Experimental results

formula	longitudinal speed of sound (lab-measured) [km/s]
Zn (polycrystal, textured drawn bar, 60 deg from bar axis)	3.8
InAs (along [110], 293 K)	4.3
Pb5(GeO4)(VO4)2 (along y)	3.1
CaCO3 (calcite, isotropic polycrystalline average)	6.6
MgCO3 (R-3c, calcite type, Hill average from measured single-crystal stiffnesses, 298 K)	8.2
NaF (cubic, 298 K)	5.7
TiO2 (rutile, isotropic polycrystalline average)	9.2
RbCdF3 (Pm-3m, perovskite (cubic), Hill average from single-crystal constants, 298 K)	4.4
Mg2GeO4 (Fd-3m, polycrystal, spinel)	8.5
MgAl2O4 (Fd-3m, spinel)	9.9
MgO (Fm-3m, rock salt, Hill average of single-crystal constants, 293 K)	9.7
KAl2(AlSi3O10)(OH)2 (muscovite, along [101])	4.7